Experimental results

According to lab measurements, SnS has a transverse speed of sound of 1701 m/s.
According to lab measurements, Fe (soft iron, 293 K) has a transverse speed of sound of 3224 m/s.
In the laboratory, TeO2 (P41212, paratellurite, polarized [001]; from elastic constants, along [110]) shows a transverse speed of sound of 2100 m/s.
In the laboratory, SN (slower transverse mode, along [010]) shows a transverse speed of sound of 1200 m/s.
According to lab measurements, C (Fd-3m, diamond, along [100]) has a transverse speed of sound of 12820 m/s.
In the laboratory, Ag (polycrystal) shows a transverse speed of sound of 1710 m/s.
In the laboratory, Rh shows a transverse speed of sound of 3470 m/s.
In the laboratory, K0.47Na0.53NbO3 (poled along [001]C, polarised perpendicular to poling (c66), along [100], 298 K) shows a transverse speed of sound of 4028 m/s.
According to lab measurements, Bi6Cu2Se3.2Cl0.8O6 (polycrystal) has a transverse speed of sound of 1700 m/s.
In the laboratory, KAlSi3O8 (microcline, isotropic average, natural mineral) shows a transverse speed of sound of 3260 m/s.
In the laboratory, B4C (300 K) shows a transverse speed of sound of 8900 m/s.
According to lab measurements, W (annealed, 298 K) has a transverse speed of sound of 2890 m/s.
In the laboratory, La shows a transverse speed of sound of 1540 m/s.
According to lab measurements, Pb0.97Mn0.03Te has a transverse speed of sound of 1548 m/s.
According to lab measurements, TiS2 (polycrystal, textured, slower mode, governed by interlayer bonding, in the basal plane) has a transverse speed of sound of 2799 m/s.
According to lab measurements, Sm0.58Y0.42S (Fm-3m, polycrystal, NaCl type) has a transverse speed of sound of 2942 m/s.